Values from experiment

- H2O (ice Ic, average hydrogen-bond length, for O-O, 110 K): bond length (measured) 2.75 Å
- Mg2UO2(CO3)3(H2O)18 (P21/c, bayleyite, uranyl bond, for U-O): bond length (measured) 1.79 Å
- Ni56Nb44 (amorphous, for Ni-Nb): bond length (measured) 2.64 Å
- Zn(OH)2 (tetrahedral metal coordination, for Zn-O): bond length (measured) 1.956 Å
- CaHPO4 (average P-O bond length, for P-O): bond length (measured) 1.541 Å
- UMn2Ge2 (I4/mmm, ThCr2Si2 type, for U-Mn): bond length (measured) 3.364 Å
- CsMgAsO4(H2O)6 (F-43m, Cs to water oxygen, for Cs-O): bond length (measured) 3.63 Å
- MnGeO3 (Pbca, orthopyroxene (enstatite type), mean over Mn octahedra, for Mn-O): bond length (measured) 2.21 Å
- NaBSi3O8 (reedmergnerite, mean over T1m tetrahedron, for Si-O): bond length (measured) 1.61 Å
- NaMnF4 (medium equatorial bond, for Mn-F, 70 K): bond length (measured) 1.86 Å
- TaSnS2 (P63/mmc, powder, for Sn-S): bond length (measured) 2.79 Å
- Fe (α (bcc), for Fe-Fe): bond length (measured) 2.4824 Å
- Nd (to 6 neighbours in same close-packed layer, for Nd-Nd, 298 K): bond length (measured) 3.658 Å
- HfI3 (for Hf-I): bond length (measured) 2.87 Å
- Mg2SiO4 (Pnma, forsterite, Mg(2)-O(3) bond, longer pair, for Mg-O, 803 K): bond length (measured) 2.2259 Å
- K (Im-3m, bcc (A2), for K-K): bond length (measured) 4.618 Å
- (NH4)3PO4(H2O)3 (P21/c, shortest of four P-O distances, corrected for thermal motion, for P-O): bond length (measured) 1.543 Å
- La0.95Sr0.05FeO3 (La-O1 bond, for La-O): bond length (measured) 2.4351 Å
- Be (for Be-Be): bond length (measured) 2.23 Å
- Tl4S3 (Tl(III)-S in tetrahedral chains, for Tl-S): bond length (measured) 2.54 Å
- (H3O)2N4H4P4O6(OH)2 (mean over cyclotetraphosphazane ring, for P-N): bond length (measured) 1.661 Å
- Y (to 6 neighbours in adjacent layers, for Y-Y, 298 K): bond length (measured) 3.557 Å
- K2MoOF5(H2O) (terminal oxo bond, for Mo-O): bond length (measured) 1.66 Å
- UIr2 (Fd-3m, cubic Laves phase, for U-U): bond length (measured) 3.25 Å
- Ce5Si3 (I4/mcm, Cr5B3 type, minimum Ce-Ce spacing, for Ce-Ce): bond length (measured) 3.33 Å
- NH4Cl (CsCl type, ammonium to halide ion distance, for N-Cl): bond length (measured) 3.347 Å
- Cu7S4 (anilite, Cu(1) site, two longest bonds, for Cu-S): bond length (measured) 2.52 Å
- MnNb3S6 (P6322, ordered 2s-NbS2 type, Nb(1) site, for Nb-S): bond length (measured) 2.47 Å
- Cd (P63/mmc, hexagonal, shorter of two neighbour distances, for Cd-Cd): bond length (measured) 2.97 Å
- U(Ni0.75Cu0.25)2Ge2 (I4/mmm, ThCr2Si2 type, for U-(Ni,Cu)): bond length (measured) 3.182 Å
- Zn(NCS)2 (P-1, β, for Zn-S): bond length (measured) 2.35 Å
- U2PTe2O (Cm, within P2 dumbbell, for P-P, 120 K): bond length (measured) 2.42 Å